Measured properties

As measured, CaMgSi2O6 (diopside, 297 to 1273 K) is found to have a volume thermal expansion coefficient of 33.3 10⁻⁶/K.

As measured, BaB2Si2O8 (Pnma, polycrystal, maleevite, synthetic) is found to have a volume thermal expansion coefficient of 23 10⁻⁶/K.